Measured properties

[measured] Mg2(PO4)F (wagnerite): unit cell = a = 11.957 Å, b = 12.679 Å, c = 9.644 Å
[measured] Cs4NiCr4F18 (P-3m1): unit cell = a = 7.181 Å, c = 10.725 Å
[measured] Be (hcp): unit cell = a = 2.278 Å, c = 3.579 Å
[measured] Cs3B13O21 (C2/c setting, 298 K): unit cell = a = 23.064 Å, b = 13.367 Å, c = 24.464 Å
[measured] Na3CuSnSe4: unit cell = a = 6.808 Å, b = 10.233 Å, c = 13.033 Å
[measured] Cu3(AsO4)2 (lammerite): unit cell = a = 5.079 Å, b = 11.611 Å, c = 5.394 Å
[measured] La2Rh7 (R-3m, Gd2Co7 type): unit cell = a = 5.333 Å, c = 39.46 Å
[measured] KPO3 (monoclinic): unit cell = a = 14.067 Å, b = 4.546 Å, c = 10.327 Å